Measured properties

Measurements on W (metal wire or fibre, along its axis) yield a Young's modulus of 410 GPa.

Measurements on Cu (micron-sized cantilever cut inside a single grain, along [11 5 -1]) yield a Young's modulus of 87 GPa.